Task: give the experimental result for GaP (F-43m, zincblende, recombination centre, for Mg-O pair).
Answer: defect level below the conduction band 0.14 eV

Task: give the experimental result for GaP (isoelectronic electron trap, for Zn-O nearest-neighbour complex).
Answer: defect level below the conduction band 0.3 eV